Measured properties

In the laboratory, Cr shows a Debye temperature of 630 K.
According to lab measurements, Pu (monoclinic, low-temperature value) has a Debye temperature of 150 K.
According to lab measurements, LiF (Fm-3m, NaCl structure, elastic, 298 K) has a Debye temperature of 739 K.
In the laboratory, CdO (Fm-3m, NaCl type, diffraction, 298 K) shows a Debye temperature of 255 K.
According to lab measurements, Gd (fit where Cv is about half the Dulong-Petit value, calorimetric) has a Debye temperature of 152 K.
According to lab measurements, Au (Bloch-Grüneisen characteristic temperature from resistivity fit, resistivity) has a Debye temperature of 175 K.
In the laboratory, C36K (from low-temperature T^3 term, calorimetric) shows a Debye temperature of 385.2 K.
In the laboratory, Li (from heat capacity near half the Debye temperature, calorimetric) shows a Debye temperature of 337 K.
According to lab measurements, FeS2 (mean value fitted over temperature range, calorimetric, 22 to 57 K) has a Debye temperature of 645 K.
According to lab measurements, C6Li (from low-temperature T^3 term, calorimetric) has a Debye temperature of 710 K.
In the laboratory, Ru (low-temperature limit (0 K), calorimetric) shows a Debye temperature of 555 K.
According to lab measurements, Pd (low temperature limit) has a Debye temperature of 274 K.